Experimental results

In the laboratory, Al2O3 (ceramic, α, commercial sintered ceramic, 99.7% purity, 298 to 1273 K) shows a linear thermal expansion coefficient of 7 10⁻⁶/K.
According to lab measurements, LiNbO3 (R3c, along c) has a linear thermal expansion coefficient of 7.5 10⁻⁶/K.
In the laboratory, SiC (ceramic, pressureless sintered, density 3.00 g/cm3) shows a linear thermal expansion coefficient of 4 10⁻⁶/K.
According to lab measurements, InN (along c, 300 K) has a linear thermal expansion coefficient of 2.95 10⁻⁶/K.